Task: give the experimental result for PbO (film, at 550 nm).
Answer: refractive index 2.6